Measured properties

composition	density (experimental) [g/cm³]
Ca3.6Na0.3K1.0Sr0.3Al9.5Si26.6O72(H2O)25.5 (C2/m, heulandite, from X-ray cell)	2.236
Fe (industrial pure iron)	7.87
TbB4	6.5
Ni3S2 (heazlewoodite, rhombohedral, 298 K)	5.867
BaTiSi3O9 (benitoite, natural mineral, from specific gravity)	3.6
RuO2 (tetragonal)	7
Bi2O3 (P-4b2, β, tetragonal)	9.14
FeTiO3 (ilmenite, specific gravity of mineral)	4.7